Reported measurements

compound & method & diffusion prefactor D0 [cm²/s] \\
\hline
CdS (Cd saturated, for Cd, 973 to 1403 K) & experiment & 3 \\
Cu (for Ni) & experiment & 3.8 \\
Ta (Im-3m, bcc, for N) & experiment & 0.00521 \\
Ti (polycrystal, β, first of two listed Arrhenius terms, for Cr, 1223 to 1873 K) & experiment & 0.005 \\
Ni (for Ag, 1473 to 1673 K) & experiment & 8.94 \\
GaAs (for Mn, 1000 to 1300 K) & experiment & 0.65 \\
CsI (Pm-3m, CsCl structure, for Cs, 593 to 823 K) & experiment & 14 \\
Fe0.953Si0.047 (polycrystal, for Fe, 1073 to 1573 K) & experiment & 1.63 \\